Reported measurements

According to lab measurements, Pr0.28Gd0.08Ca0.64MnO3 (300 K) has a unit cell of a = 5.353 Å, b = 5.366 Å, c = 7.548 Å. According to lab measurements, Fe16O16(OH)12(SO4)2 (P4/m, powder, schwertmannite, poorly crystalline) has a unit cell of a = 10.66 Å, c = 6.04 Å. In the laboratory, Cu2ZnSiS4 (orthorhombic, wurtzite-derived) shows a unit cell of b = 6.396 Å. According to lab measurements, Sr5(PO4)3(OH) (apatite) has a unit cell of a = 9.76 Å, c = 7.21 Å. According to lab measurements, La2O2S (P-3m1, Ce2O2S type) has a unit cell of a = 4.04 Å, c = 6.89 Å. According to lab measurements, BaTiO3 (cubic perovskite, 473 K) has a unit cell of a = 4.012 Å. According to lab measurements, ZrVSi (P4/nmm, PbFCl type) has a unit cell of a = 3.695 Å, c = 7.212 Å. In the laboratory, PbAgSbS3 (freieslebenite) shows a unit cell of a = 7.53 Å, b = 12.79 Å, c = 5.95 Å.